Values from experiment

| composition | hyperfine field [kOe], measured |
|---|---|
| Lu2Fe14B (4f site, for Lu, 4.2 K) | 458 |
| La0.5Ca0.5Mn0.99Fe0.01O3 (zero applied field, zero-field cooled, 57Fe probe on Mn site, for Fe, 4.2 K) | 498 |